Measured properties

Task: give the experimental result for BaBiO3 (type 2 polymorph, monoclinic I2/m, synthesized or heat treated at 1125 C, 298 K).
Answer: unit cell a = 6.18 Å, b = 6.135 Å, c = 8.665 Å

Q: What unit cell has been measured for Nd3Zn22 (I41/amd, powder, Ce3Zn22 type)?
A: a = 8.886 Å, c = 21.251 Å.

Q: What unit cell has been measured for ThRu3B2 (P6/mmm, hexagonal CeCo3B2 type)?
A: a = 5.528 Å.

Q: What unit cell has been measured for Tl2BaFe(NO2)6 (J2_1 or related)?
A: a = 10.57 Å.

Q: What unit cell has been measured for Al2Mg0.5Gd0.5 (P63/mmc)?
A: c = 17.77 Å.

Q: What unit cell has been measured for PdSb2 (Pa-3, C2 (pyrite type))?
A: a = 6.45 Å.

Task: give the experimental result for O (monoclinic).
Answer: unit cell a = 5.4 Å

Q: What unit cell has been measured for HoBa2Cu3O7 (nominal O7)?
A: a = 3.822 Å.

Task: give the experimental result for CaVO3 (orthorhombic perovskite).
Answer: unit cell a = 5.326 Å, b = 5.352 Å, c = 7.547 Å

Task: give the experimental result for Cs3Ta5O14 (orthorhombic).
Answer: unit cell a = 26.235 Å

Task: give the experimental result for K2SiF6 (P63mc, hexagonal).
Answer: unit cell a = 5.67 Å, c = 9.24 Å

Q: What unit cell has been measured for HfC (Fm-3m, NaCl type)?
A: a = 4.643 Å.

Task: give the experimental result for HAl(UO2)4(PO4)4(H2O)16 (sabugalite, tetragonal).
Answer: unit cell c = 19.22 Å

Q: What unit cell has been measured for CoN (F-43m, zincblende)?
A: a = 4.297 Å.

Q: What unit cell has been measured for Ca5(PO4)3OH (P63/m, hydroxyapatite, hexagonal)?
A: a = 9.421 Å, c = 6.884 Å.

Q: What unit cell has been measured for Be3Al2Si6O18 (P6/mcc, beryl)?
A: a = 9.209 Å, c = 9.19 Å.

Q: What unit cell has been measured for GdOF (PbCl2 type, metastable, made at high pressure)?
A: a = 3.74 Å, b = 6.15 Å, c = 6.81 Å.

Q: What unit cell has been measured for Mg2Sn (Fm-3m, antifluorite)?
A: a = 6.784 Å.

Q: What unit cell has been measured for Nd3InN (cubic)?
A: a = 4.98 Å.

Q: What unit cell has been measured for V40Fe6Ti27Cr27 (Im-3m, bcc)?
A: a = 3.033 Å.

Q: What unit cell has been measured for CuAsS (orthorhombic)?
A: a = 3.788 Å, b = 5.481 Å, c = 11.493 Å.

Task: give the experimental result for (Tl0.65Hg0.35)2Sr2Ca2Cu3O9.65 (I4/mmm, powder, 2223, nominal composition, as-prepared, 298 K).
Answer: unit cell a = 3.813 Å, c = 34.723 Å

Q: What unit cell has been measured for Ta4AlC3 (powder, MAX phase)?
A: c = 24.08 Å.

Task: give the experimental result for Cs2TiS3.
Answer: unit cell a = 12.51 Å, b = 9.03 Å, c = 6.55 Å

Task: give the experimental result for Ag2MnSnS4 (monoclinic, alternative cell setting with beta near 90 deg).
Answer: unit cell a = 6.696 Å, b = 6.991 Å, c = 8.222 Å

Task: give the experimental result for CeYb3S6 (monoclinic, unique axis c (gamma angle given)).
Answer: unit cell b = 11.16 Å

Task: give the experimental result for HoCo12B6 (R-3m, SrNi12B6 type, 78 K).
Answer: unit cell a = 9.404 Å, c = 7.414 Å

Q: What unit cell has been measured for FeI2 (P-3m1, CdI2 type)?
A: a = 4.05 Å.

Q: What unit cell has been measured for KMo2P3O13 (α)?
A: a = 10.743 Å, b = 14.084 Å, c = 8.852 Å.

Q: What unit cell has been measured for Sr2B5O9Cl (powder)?
A: a = 11.381 Å, b = 11.319 Å, c = 6.498 Å.

Q: What unit cell has been measured for LiNi0.3133Mn0.3133Co0.3133Al0.06O2 (powder, layered rock-salt, rhombohedral)?
A: a = 2.858 Å, c = 14.255 Å.

Task: give the experimental result for Ag3Pb2Sb3S8 (diaphorite, monoclinic, alternative axis setting).
Answer: unit cell a = 15.849 Å